Task: give the experimental result for Cs2PbCu(NO2)6 (β', Fmmm pseudocell, very slightly monoclinic, 293 K).
Answer: unit cell a = 11.04 Å, b = 11.01 Å, c = 10.74 Å